Values from experiment

- Nb0.05Ti0.95 (polycrystal, for U, 1173 to 1673 K): activation energy of diffusion (measured) 41 kcal/mol
- Ni (chemical diffusion, 0-4 at% Mn, for Mn, 1373 to 1573 K): activation energy of diffusion (measured) 67 kcal/mol
- C (for U, in the basal plane): activation energy of diffusion (measured) 115 kcal/mol
- Mo (Im-3m, bcc, for Mo): activation energy of diffusion (measured) 104 kcal/mol
- Ag0.542Mg0.458 (Pm-3m, B2, for Ag, 773 to 973 K): activation energy of diffusion (measured) 41 kcal/mol
- Ti (Im-3m, β (bcc), high-temperature range of non-Arrhenius data, single-process fit, for Co, 1673 to 1923 K): activation energy of diffusion (measured) 37 kcal/mol
- Ni0.85Cr0.15 (for Ni): activation energy of diffusion (measured) 80 kcal/mol
- Ti (polycrystal, β, for W, 1173 to 1523 K): activation energy of diffusion (measured) 44 kcal/mol
- Ti0.7U0.3 (γ, interdiffusion, for Ti, 1223 to 1348 K): activation energy of diffusion (measured) 39 kcal/mol
- U (Im-3m, γ (bcc), high-temperature linear part of Arrhenius plot, for Ni): activation energy of diffusion (measured) 16 kcal/mol
- C (for C): activation energy of diffusion (measured) 163 kcal/mol
- Ti0.95Fe0.05 (β, chemical interdiffusion, for Fe, 1173 to 1573 K): activation energy of diffusion (measured) 45 kcal/mol
- Au0.5Ni0.5 (polycrystal, for Au): activation energy of diffusion (measured) 43 kcal/mol
- Au (polycrystal, for Ni, 1153 to 1213 K): activation energy of diffusion (measured) 46 kcal/mol
- CaAl2Si2O8 (anorthite, volume diffusion component, for Ar): activation energy of diffusion (measured) 56 kcal/mol
- Fe0.6Pd0.4 (polycrystal, for Pd, 1373 to 1523 K): activation energy of diffusion (measured) 65 kcal/mol